Measurements on Sr3.53Pb7.47Te4O23 (cubic, X-ray density) yield a density of 7.752 g/cm³.
By experiment, one obtains for MgAlBO4 (Pnma, sinhalite) a density of 3.42 g/cm³.